When HgS (at 580 nm, cinnabar, R2, higher of two polarisations) is measured, the reflectance is 28.5 %.

Researchers measured Fe2O3 (at 1000 nm, haematite) and found that its reflectance is 21 %.

Researchers measured Ni (at 400 nm, polished metal) and found that its reflectance is 53 %.

When Al (film, at 1000 nm, standard technical mirror layer, fresh) is measured, the reflectance is 93 %.

When Fe2O3 (R-3c, at 589 nm, hematite, in the basal plane) is measured, the reflectance is 28.8 %.

Researchers measured Fe (at 2000 nm) and found that its reflectance is 80.5 %.

Researchers measured Ge (at 1060 nm, mainly polished surfaces, 298 K) and found that its reflectance is 38 %.

Researchers measured AgPb3MnSb5S12 (at 640 nm, uchucchacuaite, R1, lower of two polarisations) and found that its reflectance is 32.7 %.

Researchers measured Au (at 546 nm, native gold) and found that its reflectance is 71.6 %.

When Ag (film, at 600 nm, freshly evaporated opaque coating) is measured, the reflectance is 95 %.

When Ge (at 1240 nm) is measured, the reflectance is 39 %.

Researchers measured Ni (film, at 1500 nm, electrolytically deposited) and found that its reflectance is 78.6 %.

When Tl2Sb6As4S16 (Pna21, at 700 nm, pierrotite, R2, higher reflectance of polished section) is measured, the reflectance is 30.3 %.

Researchers measured Si (at 190.7 nm) and found that its reflectance is 68.8 %.

When FeS (at 589 nm, troilite) is measured, the reflectance is 37 %.

Researchers measured KI (at 91500 nm, reststrahlen peak maximum, 298 K) and found that its reflectance is 76 %.

When Pd14Ag2Te9 (I4/m, at 589 nm, lukkulaisvaaraite, R2, higher of two polarisations) is measured, the reflectance is 61 %.

When Al (at 500 nm, mainly polished surfaces, 298 K) is measured, the reflectance is 92 %.

Researchers measured Fe2O3 (at 600 nm, haematite) and found that its reflectance is 27 %.

Researchers measured MoS2 (at 700 nm, molybdenite, maximum) and found that its reflectance is 44 %.

Researchers measured CuFe2S3 (at 400 nm, cubanite, unpolarised, mean of measurements on natural mineral) and found that its reflectance is 19.4 %.

When AgCuS (Cmcm, at 400 nm, stromeyerite, R1, polished section) is measured, the reflectance is 32.9 %.

Researchers measured Mn (at 588 nm) and found that its reflectance is 63.5 %.

Researchers measured FeNi2S4 (Fd-3m, at 400 nm, violarite) and found that its reflectance is 39 %.

When Pb5Bi4S11 (bursaite, visible) is measured, the reflectance is 45 %.

Researchers measured Ni (at 1000 nm, polished surface) and found that its reflectance is 72 %.

When Fe (at 1500 nm) is measured, the reflectance is 65 %.

Researchers measured Pb9As13S28 (P21, at 580 nm, liveingite, R1, minimum for polarised light) and found that its reflectance is 34.2 %.

Researchers measured TlBr (at 94000 nm, residual-ray band) and found that its reflectance is 28 %.

Researchers measured K (at 665 nm) and found that its reflectance is 93.8 %.

When Cu (at 650 nm, polished surface, 1242 K) is measured, the reflectance is 88 %.

Researchers measured NiAs2 (rammelsbergite, white light, natural mineral, mean value) and found that its reflectance is 59 %.